## Fe(OH)2 (298.15 K)
Experimental results
formation enthalpy: -574.04 kJ/mol

## Mn4N (ε)
Experimental results
formation enthalpy: -131 kJ/mol